Laboratory data

compound & method & exciton binding energy [eV] \\
\hline
CdS (P63mc, wurtzite, A exciton, at or below 15 K) & experiment & 0.0294 \\
NaCl (n=1, spin-orbit split-off (j=2) series, hydrogenic fit, 10 K) & experiment & 0.837 \\
CdS (lowest energy excitons, approximate) & experiment & 0.028 \\
Si3N4 (Fd-3m, γ (spinel type)) & experiment & 0.6 \\
RbF (tightly bound (Frenkel) exciton) & experiment & 0.8 \\
CuAlSe2 (A exciton, 10 K) & experiment & 0.024 \\
Ge (1S3/2 (L4+L5) state) & experiment & 0.00418 \\
KBr (tightly bound (Frenkel) exciton) & experiment & 0.7 \\
ZnS (P63mc, wurtzite, A exciton, low temperature) & experiment & 0.0401 \\
Ne (solid, Frenkel exciton, gap minus lowest exciton energy) & experiment & 4.1 \\
RbI (from Wannier series, n=1 and 2 lines) & experiment & 0.5 \\
KF & experiment & 0.9 \\
NaBr (78 K) & experiment & 0.45 \\
AgBr & experiment & 0.022 \\
CuAlS2 (A exciton (Gamma4), E parallel c, 10 K) & experiment & 0.032 \\